IrOsY is a metal (E_g = 0 eV).

The bandgap of NpOs2 is 0 eV, as it is metallic.

The bandgap of osmium monosilicide (0.34 eV) is narrower than that of caesium triborate (CsB3O5) (7.42 eV).

Take the bandgap of Sr2CdGe2OS6 to be 3.13 eV.

The accepted value for the bandgap of lanthanum lutetium oxide (LaLuO3) is 5.6 eV.